Values from experiment

Experiment gives Mo (continuous fibre, along its axis) a Young's modulus of 359 GPa.
Experiments find that Mg80Y10Cu10 (amorphous, melt-spun ribbon) has a Young's modulus of 46 GPa.
Experiment gives Bi (rhombohedral) a Young's modulus of 32 GPa.
Experiments find that TiC (derived from single-crystal elastic compliances, along [100]) has a Young's modulus of 476.2 GPa.
Experiment gives NiAl (Pm-3m, polycrystal, B2, 298 K) a Young's modulus of 170 GPa.
Experiments find that Al (polycrystal, cast, 99% Al) has a Young's modulus of 68.9 GPa.
Experiment gives CaF2 (polycrystal, Irtran 3) a Young's modulus of 99 GPa.
Experiment gives Mg (polycrystal, commercial purity, 293 K) a Young's modulus of 45 GPa.